In the laboratory, TiC (fcc) shows a unit cell of a = 4.33 Å.